Experimental results

Q: What formation enthalpy has been measured for Cr2O3 (hexagonal, 298 K)?
A: -1128.4 kJ/mol.

Task: give the experimental result for Sr2SiO4 (Pnma, orthorhombic, 298 K).
Answer: formation enthalpy -2305 kJ/mol